Values from experiment

Ga (along a, 77.55 K) | measured | resistivity 3.08 μΩ cm
La (P63/mmc, hcp) | measured | resistivity 59 μΩ cm
Cu0.508Au0.492 (25 wt% Cu, 293 K) | measured | resistivity 14.09 μΩ cm
Cu (polycrystal, wire, given as conductivity, 288 K) | measured | resistivity 1.742 μΩ cm